[measured] LaSr2Mn2O7 (layered (A-type) order at low temperature): magnetic order = antiferromagnetic
[measured] Ba3Cu2O4Cl2: magnetic order = antiferromagnetic
[measured] Ni (low temperature): magnetic order = ferromagnetic
[measured] CrAlGe (Fddd, TiSi2 type, weak itinerant electron ferromagnet): magnetic order = ferromagnetic
[measured] Cu18Fe16S32 (talnakhite): magnetic order = antiferromagnetic
[measured] FeO(OH) (powder, feroxyhite, bulk component of larger crystallites, nearly antiferromagnetic, 5 K): magnetic order = ferrimagnetic
[measured] UO2: magnetic order = antiferromagnetic
[measured] CePtSi2: magnetic order = antiferromagnetic